Values from experiment

In the laboratory, CuCl (for Cu, 663 K) shows an activation energy of ionic conduction of 12.5 kcal/mol.
According to lab measurements, KHSO4 (for H) has an activation energy of ionic conduction of 15.2 kcal/mol.
In the laboratory, Na2B4O7(H2O)10 (borax, for H, along c) shows an activation energy of ionic conduction of 12.5 kcal/mol.
In the laboratory, Zr0.92Gd0.16O2.08 (ceramic, for O, 673 to 1123 K) shows an activation energy of ionic conduction of 23 kcal/mol.
According to lab measurements, AgI (α, for Ag) has an activation energy of ionic conduction of 1.5 kcal/mol.
According to lab measurements, KHF2 (apparent, same in alpha and beta phases, for H) has an activation energy of ionic conduction of 21.4 kcal/mol.
In the laboratory, LiAl11O17 (β-alumina, low-temperature region, for Li, in the basal plane) shows an activation energy of ionic conduction of 4.3 kcal/mol.
In the laboratory, SiO2 (amorphous, vitreous silica, fused silica with about 0.12 wt% hydroxyl, for Na, 433 to 553 K) shows an activation energy of ionic conduction of 28 kcal/mol.
According to lab measurements, NH4H2PO4 (extrinsic, Ba doped, for H) has an activation energy of ionic conduction of 10.1 kcal/mol.
In the laboratory, (H3O)Al11O17 (P63/mmc, beta alumina, hydronium form, for H, 293 to 473 K) shows an activation energy of ionic conduction of 18 kcal/mol.
According to lab measurements, Zr0.84Ca0.16O1.84 (Fm-3m, ceramic, fluorite, for O, 873 to 1573 K) has an activation energy of ionic conduction of 31 kcal/mol.
In the laboratory, KHF2 (α, below the α-β transition at 196 °C, for H) shows an activation energy of ionic conduction of 21.7 kcal/mol.